Reported measurements

In the laboratory, Mg2Sn (Fm-3m, antifluorite) shows a melting point of 795 °C.
According to lab measurements, Li3CrF6 has a melting point of 852 °C.
According to lab measurements, Be (rounded value) has a melting point of 1300 °C.
According to lab measurements, SnBi2S4 (hexagonal, congruent) has a melting point of 645 °C.
In the laboratory, InCl3 shows a melting point of 583 °C.
According to lab measurements, NO2 (solid) has a melting point of -11 °C.
According to lab measurements, Sr (β) has a melting point of 769 °C.
According to lab measurements, MoAl6 (incongruent) has a melting point of 720 °C.
In the laboratory, BiS (in inert atmosphere) shows a melting point of 680 °C.
In the laboratory, BaTiO3 shows a melting point of 1613 °C.
According to lab measurements, Sc (P63/mmc, A3) has a melting point of 1538 °C.
In the laboratory, ScI3 (BiI3 type) shows a melting point of 953 °C.
In the laboratory, CoGa2O4 (spinel, congruent) shows a melting point of 1825 °C.
According to lab measurements, Na8Ca3Si5O17 (incongruent) has a melting point of 1125 °C.
According to lab measurements, N2 (solid, triple point) has a melting point of -210.02 °C.
According to lab measurements, Cu2SiS3 has a melting point of 925 °C.